In the laboratory, GaAs (thermal energy, from fitting between 4 and 300 K, for Cr) shows a defect level above the valence band of 0.74 eV. According to lab measurements, Ge (acceptor, for Ni) has a defect level above the valence band of 0.22 eV. According to lab measurements, Si (acceptor (0/-), substitutional, for O) has a defect level above the valence band of 0.9 eV. According to lab measurements, Si (for Fe-B complex) has a defect level above the valence band of 0.1 eV. According to lab measurements, GaP (F-43m, acceptor, for Mg) has a defect level above the valence band of 0.06 eV. According to lab measurements, KNbO3 (Fe3+/Fe4+ level, thermal ionization energy, for Fe) has a defect level above the valence band of 0.8 eV. In the laboratory, SiC (P63mc, 6H, acceptor, for B) shows a defect level above the valence band of 0.35 eV. According to lab measurements, Si (donor, 0/+, for VOH (vacancy-oxygen-hydrogen)) has a defect level above the valence band of 0.35 eV. In the laboratory, Ge (acceptor, low concentration, for Cu) shows a defect level above the valence band of 0.04 eV. In the laboratory, Si (bistable pair, first configuration, for Ni-Au pair) shows a defect level above the valence band of 0.35 eV. According to lab measurements, ZnO (acceptor, heavily doped, for N) has a defect level above the valence band of 0.09 eV.